Reported measurements

Experiment gives Zr (low temperature limit) a Debye temperature of 291 K.
Experiment gives Fe3O4 (magnetite, elastic) a Debye temperature of 633 K.
Experiments find that InAs (F-43m, sphalerite, 0 K) has a Debye temperature of 249 K.
Experiment gives Cu (calorimetric) a Debye temperature of 343 K.
Experiment gives AgCl (determined at T near half the Debye temperature, calorimetric) a Debye temperature of 180 K.
Experiment gives BN (F-43m, cubic, zinc blende) a Debye temperature of 1730 K.
Experiments find that BaO (Fm-3m, NaCl structure, from measured elastic constants, elastic) has a Debye temperature of 291 K.
Experiments find that Co (from specific heat between 1/3 and 2/3 of theta; very uncertain, magnetic part hard to separate, calorimetric) has a Debye temperature of 385 K.
Experiments find that KF (from measured elastic constants, elastic) has a Debye temperature of 336 K.
Experiment gives C (Fd-3m, diamond, approximate, from heat capacity fit, calorimetric) a Debye temperature of 1860 K.
Experiment gives Bi (from specific heat near T = half the Debye temperature, calorimetric) a Debye temperature of 120 K.
Experiment gives TiC (per gram-atom basis, average or preferred value, calorimetric) a Debye temperature of 845 K.
Experiment gives Ar (solid) a Debye temperature of 89.9 K.
Experiment gives Pb (from T^3 law near 0 K, calorimetric) a Debye temperature of 105 K.
Experiments find that Sb has a Debye temperature of 210 K.
Experiment gives Al (Debye fit near T/theta = 0.3, calorimetric) a Debye temperature of 385 K.
Experiments find that K (low-temperature limit, calorimetric) has a Debye temperature of 91 K.
Experiments find that Cu (from Debye-Waller factor, anharmonic terms fitted separately, diffraction) has a Debye temperature of 312 K.
Experiment gives VN (Fm-3m, B1, computed per mole of metal atoms only, calorimetric) a Debye temperature of 420 K.
Experiments find that Au (from specific heat at half the Dulong-Petit value, calorimetric) has a Debye temperature of 170 K.
Experiments find that Zr (P63/mmc, hcp) has a Debye temperature of 310 K.
Experiments find that Mo (from specific heat between half and 1.5 times theta, calorimetric) has a Debye temperature of 360 K.
Experiments find that Cu (at T about half the Debye temperature, calorimetric) has a Debye temperature of 310 K.
Experiments find that RbBr has a Debye temperature of 136.4 K.
Experiments find that VC0.83 (calorimetric) has a Debye temperature of 466 K.
Experiments find that Cr (from heat capacity at T near half the Debye temperature, calorimetric) has a Debye temperature of 405 K.
Experiments find that Ne (solid) has a Debye temperature of 74.6 K.
Experiment gives Ag (Debye fit to heat capacity data, calorimetric) a Debye temperature of 215 K.
Experiment gives MgO (Fm-3m, rock salt, Hill average from single-crystal constants, elastic, 293 K) a Debye temperature of 940.7 K.
Experiments find that Tc (calorimetric) has a Debye temperature of 454 K.
Experiments find that Ta (Im-3m, A2) has a Debye temperature of 258 K.
Experiments find that UCo2 has a Debye temperature of 286 K.